Laboratory data

## FeWO4 (298 K)
Experimental results
heat capacity: 114.6 J/(mol K)

## Fe (standard conditions)
Experimental results
heat capacity: 25.7 J/(mol K)

## Ge2Sb2Te5 (amorphous, film, 298 K)
Experimental results
heat capacity: 224 J/(mol K)

## Ag (mean over range, 273 to 373 K)
Experimental results
heat capacity: 24.8 J/(mol K)

## MgSe (Fm-3m, rock salt, 298 K)
Experimental results
heat capacity: 47.98 J/(mol K)

## CsI (Pm-3m, bcc, 298 K)
Experimental results
heat capacity: 52.8 J/(mol K)

## Pt (fcc, 273 K)
Experimental results
heat capacity: 25.3 J/(mol K)

## HgS (red, 298 K)
Experimental results
heat capacity: 48.4 J/(mol K)

## Fe3C (298.15 K)
Experimental results
heat capacity: 105.87 J/(mol K)

## Ti (mean over 0-100 C, 273 to 373 K)
Experimental results
heat capacity: 26.6 J/(mol K)

## Sn (α (grey), 298 K)
Experimental results
heat capacity: 25.78 J/(mol K)

## Fe2O3 (298 K)
Experimental results
heat capacity: 104.97 J/(mol K)

## W (293 to 373 K)
Experimental results
heat capacity: 24.8 J/(mol K)

## Fe0.879Si0.121 (polycrystal, Fe-6.5 wt% Si, rapidly quenched, 304 K)
Experimental results
heat capacity: 28.1 J/(mol K)

## WO2.72 (W18O49, 298 K)
Experimental results
heat capacity: 68.66 J/(mol K)

## LiF (Fm-3m)
Experimental results
heat capacity: 42.02 J/(mol K)

## UN (300 K)
Experimental results
heat capacity: 47.92 J/(mol K)

## Pr
Experimental results
heat capacity: 29 J/(mol K)

## Ti (P63/mmc, hcp, 298 K)
Experimental results
heat capacity: 25.67 J/(mol K)

## V (sand cast, 293 K)
Experimental results
heat capacity: 25.4 J/(mol K)

## Mg (single value tabulated for 0-300 C)
Experimental results
heat capacity: 24.5 J/(mol K)

## Sr2SiO4 (298 K)
Experimental results
heat capacity: 143.3 J/(mol K)

## PbS (273 K)
Experimental results
heat capacity: 50.2 J/(mol K)

## Na (298 K)
Experimental results
heat capacity: 28.1 J/(mol K)

## InAs
Experimental results
heat capacity: 47.78 J/(mol K)

## TaC (Fm-3m, B1)
Experimental results
heat capacity: 36.4 J/(mol K)

## Li (298 K)
Experimental results
heat capacity: 24.78 J/(mol K)

## Al2O3 (sapphire)
Experimental results
heat capacity: 76.45 J/(mol K)

## Tb (P63/mmc, hcp, 298 K)
Experimental results
heat capacity: 29.3 J/(mol K)

## Be (298 K)
Experimental results
heat capacity: 17.82 J/(mol K)

## Na (273 to 293 K)
Experimental results
heat capacity: 28.57 J/(mol K)

## K (273 to 329 K)
Experimental results
heat capacity: 30.9 J/(mol K)